{"formula": "KY(WO4)2 (along b, 202 K)", "source": "measured", "thermal conductivity [W/(m K)]": 3.6}
{"formula": "Ni3Al (polycrystal, annealed, residual resistivity 1.64 uohm cm, 300 K)", "source": "measured", "thermal conductivity [W/(m K)]": 30.13}
{"formula": "Cs (solid at melting point, 302 K)", "source": "measured", "thermal conductivity [W/(m K)]": 35.9}
{"formula": "Sm0.1Co4Sb12 (1.3e+20 carriers per cm³, skutterudite, nominal composition, measured void occupancy 2.6%)", "source": "measured", "thermal conductivity [W/(m K)]": 4.84}
{"formula": "Au (400 K)", "source": "measured", "thermal conductivity [W/(m K)]": 311}
{"formula": "CaMoO4 (tetragonal, along a, 300 K)", "source": "measured", "thermal conductivity [W/(m K)]": 4}
{"formula": "Si (film, heavily doped polycrystalline film, 3.4e20 cm-3)", "source": "measured", "thermal conductivity [W/(m K)]": 24}
{"formula": "Ge (973 K)", "source": "measured", "thermal conductivity [W/(m K)]": 18}
{"formula": "InP (cubic, 250 K)", "source": "measured", "thermal conductivity [W/(m K)]": 90}
{"formula": "Au", "source": "measured", "thermal conductivity [W/(m K)]": 313}
{"formula": "Mo (commercially pure, 298 K)", "source": "measured", "thermal conductivity [W/(m K)]": 142}
{"formula": "Cu (pure, 473 K)", "source": "measured", "thermal conductivity [W/(m K)]": 380}
{"formula": "SiO2 (quartz, in the basal plane, 273 K)", "source": "measured", "thermal conductivity [W/(m K)]": 6.46}
{"formula": "TiC (ceramic, approximate, dense, depends on metal/carbon ratio, 773 K)", "source": "measured", "thermal conductivity [W/(m K)]": 36}
{"formula": "Np (298 K)", "source": "measured", "thermal conductivity [W/(m K)]": 6.28}
{"formula": "Bi1.5Pb0.5Sr2.5Y0.5Co2O9 (ceramic, oxygen-deficient, O9-delta, 800 K)", "source": "measured", "thermal conductivity [W/(m K)]": 0.8}
{"formula": "Sb (rhombohedral)", "source": "measured", "thermal conductivity [W/(m K)]": 23.8}
{"formula": "TiC (face-centred cubic, 298 K)", "source": "measured", "thermal conductivity [W/(m K)]": 29}
{"formula": "Ni (1200 K)", "source": "measured", "thermal conductivity [W/(m K)]": 76}
{"formula": "C (graphene, bilayer graphene with PMMA residue, in the basal plane, 298 K)", "source": "measured", "thermal conductivity [W/(m K)]": 560}
{"formula": "SiO2 (amorphous, fused silica, approximate value, 293 K)", "source": "measured", "thermal conductivity [W/(m K)]": 1.26}
{"formula": "Cu10.5Ni1.5Sb4S13 (I-43m, tetrahedrite, total, p-type, 665 K)", "source": "measured", "thermal conductivity [W/(m K)]": 0.8}
{"formula": "Zn (P63/mmc, hcp, solid at melting point, 692.65 K)", "source": "measured", "thermal conductivity [W/(m K)]": 96}
{"formula": "Cu (approximate, 373 K)", "source": "measured", "thermal conductivity [W/(m K)]": 400}
{"formula": "Ni0.689Fe0.311 (298 K)", "source": "measured", "thermal conductivity [W/(m K)]": 28.9}
{"formula": "MgO (ceramic, 3-7% porosity, 373 K)", "source": "measured", "thermal conductivity [W/(m K)]": 34}
{"formula": "SiO2 (amorphous, vitreous silica, clear transparent, best literature values, 300 K)", "source": "measured", "thermal conductivity [W/(m K)]": 1.37}
{"formula": "(SnS)1.2(Cu0.02Ti0.98S2)2 (polycrystal, lattice part, in-plane direction of sintered sample, in the basal plane, 720 K)", "source": "measured", "thermal conductivity [W/(m K)]": 0.56}
{"formula": "Al (average value for pure metal, 273.15 to 373.15 K)", "source": "measured", "thermal conductivity [W/(m K)]": 228}
{"formula": "FeCr2O4 (chromite, average of literature measurements, mostly 20-35 C, 298 K)", "source": "measured", "thermal conductivity [W/(m K)]": 2.4}
{"formula": "Al2O3 (sapphire, along c, 773 K)", "source": "measured", "thermal conductivity [W/(m K)]": 11}
{"formula": "SiC (ceramic, sintered with Al2O3 additive, high-purity beta-SiC powder, 1273 K)", "source": "measured", "thermal conductivity [W/(m K)]": 40}